Experimental results

When Ge (at the melting point, for O, 1210.55 K) is measured, the solid solubility is 2e+18 per cm³.
Researchers measured Si (at the silicon melting point, for C) and found that its solid solubility is 4.5e+17 per cm³.
When Si (for Ni, 1373 K) is measured, the solid solubility is 3e+17 per cm³.
When Ge (maximum, for Fe) is measured, the solid solubility is 1.3e+15 per cm³.
Researchers measured Si (intrinsic at diffusion temperature, for Fe, 1473 K) and found that its solid solubility is 1.5e+16 per cm³.
When Ge (maximum, for Sn, 573 K) is measured, the solid solubility is 5e+20 per cm³.
Researchers measured SiC (epitaxial growth on (0001), for B, 2573 K) and found that its solid solubility is 1.5e+20 per cm³.
When Si (for N) is measured, the solid solubility is 5e+15 per cm³.
When Si (maximum, for Fe) is measured, the solid solubility is 2e+16 per cm³.
When Si (at the melting point of silicon, equilibrium bulk solubility, for C) is measured, the solid solubility is 3e+17 per cm³.
Researchers measured SiC (film, (0001) face, epitaxial growth on (0001) face, for B, 2073 K) and found that its solid solubility is 2e+19 per cm³.
Researchers measured SiC (P63mc, 6H, maximum, above 2500 C, for W) and found that its solid solubility is 2.5e+17 per cm³.
When SiO2 (amorphous, molecules, at 1 atm gas pressure, for H2O, 1273 K) is measured, the solid solubility is 3e+19 per cm³.
Researchers measured Si (maximum, for P, 1473 K) and found that its solid solubility is 1.2e+21 per cm³.
Researchers measured GaSb (at the melting point, for Te) and found that its solid solubility is 4e+18 per cm³.
Researchers measured Si (near-intrinsic Si, equilibrium with liquid phase, for Au, 1373 K) and found that its solid solubility is 4.7e+16 per cm³.